Q: What vacancy migration energy has been measured for Ge (oxygen-doped, approximate value)?
A: 0.2 eV.

Task: give the experimental result for Sn (assignment to single vacancy uncertain).
Answer: vacancy migration energy 0.68 eV

Task: give the experimental result for W (Im-3m, bcc).
Answer: vacancy migration energy 1.7 eV

Q: What vacancy migration energy has been measured for RbCl (cation vacancy, for Rb)?
A: 0.54 eV.

Q: What vacancy migration energy has been measured for Au?
A: 0.71 eV.

Q: What vacancy migration energy has been measured for LaCoO3 (perovskite, for O)?
A: 0.58 eV.

Task: give the experimental result for KBr (single vacancy mechanism, for Br).
Answer: vacancy migration energy 0.95 eV

Q: What vacancy migration energy has been measured for CdTe (singly charged vacancy, for Cd)?
A: 0.8 eV.